Laboratory data

As measured, SiO2 (quartz, in the basal plane) is found to have a static permittivity of 4.58.